Values from experiment

In the laboratory, B (rhombohedral, 298 K) shows a density of 2.47 g/cm³.
In the laboratory, K2B4O7(H2O)4 (298 K) shows a density of 1.92 g/cm³.
In the laboratory, SiC (α, 267-layer) shows a density of 3.21 g/cm³.
According to lab measurements, SiO2 (hydrothermal quartz (keatite)) has a density of 2.502 g/cm³.
According to lab measurements, CaBe(PO4)(OH) (P21/c, hydroxyl-herderite) has a density of 2.95 g/cm³.
According to lab measurements, Ba2.62Pb1.38Sb4S10 (monoclinic, calculated from X-ray cell) has a density of 5.045 g/cm³.
In the laboratory, ZnCl2 (amorphous) shows a density of 2.71 g/cm³.
According to lab measurements, Ti (polycrystal, alpha, commercially pure) has a density of 4.52 g/cm³.